Reported measurements

composition & method & heat of fusion [kJ/mol] \\
\hline
ZnBr2 & experiment & 16.74 \\
LiBr (Fm-3m, B1) & experiment & 17.66 \\
LiF & experiment & 27.3 \\
MgGa & experiment & 15.53 \\
H2O (ice I) & experiment & 5.98 \\
CuCl & experiment & 7.1 \\
Co & experiment & 17 \\
Al & experiment & 10.8 \\
Tl2Bi3 & experiment & 34.02 \\
Sn & experiment & 7.123 \\
BaO & experiment & 46 \\
ICl (P21/c, α) & experiment & 11.6 \\